Measured properties

Ca5(PO4)3OH (P63/m, hydroxylapatite, X-ray density, 298 K) by measurement -> density 3.155 g/cm³
P (violet, crystalline, given as specific gravity) by measurement -> density 2.34 g/cm³